Experimental results

SiC (P63mc, 6H, acceptor, h site, for Al) by measurement -> defect level above the valence band 225 meV
Si (acceptor, for In) by measurement -> defect level above the valence band 156.94 meV
GaAs (shallow acceptor, for Si, 5 K) by measurement -> defect level above the valence band 35.2 meV
GaN (acceptor, thermal ionization energy, for Mg) by measurement -> defect level above the valence band 160 meV
C (diamond, acceptor, for B) by measurement -> defect level above the valence band 373 meV
ZnO (shallow acceptor, Zn site, approximate, for Li) by measurement -> defect level above the valence band 300 meV
GaN (acceptor binding energy, p-type, for Mg) by measurement -> defect level above the valence band 180 meV
Ge (gamma-irradiated at 280 K, Li doped, for divacancy-Li complex) by measurement -> defect level above the valence band 100 meV
GaN (acceptor, approximate activation energy, for Mg) by measurement -> defect level above the valence band 160 meV
ZnO (acceptor, approximate, for Ag) by measurement -> defect level above the valence band 200 meV
SiC (3C, acceptor, for Al) by measurement -> defect level above the valence band 269 meV
SiC (film, 4H, acceptor, shallower level, extrapolated to zero doping, for Al) by measurement -> defect level above the valence band 220 meV
GaN (acceptor, Mg-related A2 state, less accurate, for Mg) by measurement -> defect level above the valence band 240 meV
GaAs (acceptor, for Zn) by measurement -> defect level above the valence band 30 meV
ZnSe (acceptor, on Zn site, for Na) by measurement -> defect level above the valence band 128 meV
C (diamond, acceptor, low doping density, for B) by measurement -> defect level above the valence band 370 meV
GaAs (acceptor, Ga site, optical binding energy, for Cd) by measurement -> defect level above the valence band 34.7 meV
ZnSe (acceptor, for Cu) by measurement -> defect level above the valence band 650 meV
ZnSe (film, acceptor, N acceptor concentration 0.776e17 cm-3, for N) by measurement -> defect level above the valence band 106 meV
Ge (high-purity Ge grown in H atmosphere, upper level, for divacancy-hydrogen complex) by measurement -> defect level above the valence band 200 meV
GaAs (for Li) by measurement -> defect level above the valence band 510 meV
Si (cubic, acceptor, for B, 298 K) by measurement -> defect level above the valence band 44 meV
GaN (film, acceptor, Ca-implanted, annealed at 1150 °C, for Ca) by measurement -> defect level above the valence band 169 meV
Al0.7Ga0.3As (film, acceptor, MBE-grown, for Be) by measurement -> defect level above the valence band 41 meV
Si (p-type, oxygen-rich, heated at 430 C for about 2 h, for thermal oxygen donor) by measurement -> defect level above the valence band 350 meV
In0.53Ga0.47As (shallow acceptor, for Zn) by measurement -> defect level above the valence band 22 meV
ZnO (acceptor, Li on Zn site, for Li) by measurement -> defect level above the valence band 280 meV
CuGaSe2 (acceptor on Se site, for As) by measurement -> defect level above the valence band 45 meV
C (Fd-3m, film, diamond, acceptor, thermal activation of conductivity, for B) by measurement -> defect level above the valence band 370 meV
GaN (acceptor, approximate, shallow Be-related state, for Be) by measurement -> defect level above the valence band 100 meV
ZnO (film, acceptor, for Na) by measurement -> defect level above the valence band 164 meV
SiC (P63mc, 6H, acceptor, hexagonal-like site, for Al) by measurement -> defect level above the valence band 239 meV